compound, source, density [g/cm³]
PuO, experimental, 14
Na2SO3 (printed as specific gravity), experimental, 2.6
Mn, experimental, 7.5
LaCl3(H2O)7 (monoclinic), experimental, 2.2
"Al (Fm-3m, fcc, 99.996% purity, 293 K)", experimental, 2.7
BaTiO3, experimental, 6.1
HgI2 (β), experimental, 6.1
"KSb (P21/c, LiAs type, X-ray density)", experimental, 3.6
Na2H2P2O7(H2O)6 (C2/c), experimental, 1.9
"Pu2O3 (cubic, theoretical (fully dense))", experimental, 10
"ZnAl2S4 (P63mc, wurtzite, prepared at 1100 C)", experimental, 2.6
"Am2O3 (α, cubic)", experimental, 10